Reported measurements

When KAlSi3O8 (sanidine) is measured, the density is 2.552 g/cm³.
Researchers measured Sr(BrO3)2(H2O) (monoclinic) and found that its density is 3.77 g/cm³.
When Xe (solid, solid at melting point) is measured, the density is 3.41 g/cm³.
When Pu (α, monoclinic, 294 K) is measured, the density is 19.86 g/cm³.